Measured properties

Experiments find that Mg(OH)2 (in the basal plane) has a linear thermal expansion coefficient of 11 10⁻⁶/K.

Experiment gives Al2O3 (ceramic, 99.6% alumina, 298 to 1273 K) a linear thermal expansion coefficient of 8.3 10⁻⁶/K.